| compound | defect level above the valence band [kJ/mol], measured |
|---|---|
| Cu2O (acceptor, ionisation energy, for Cu vacancy) | 62.8 |